Experiment gives Yb3Fe5O12 (Ia-3d, garnet, along [100], 196 K) a saturation magnetostriction of 5 10⁻⁶.